Reported measurements

(NH4)H2PO4 (tetragonal, in the basal plane, 298 K) by measurement -> static permittivity 55.8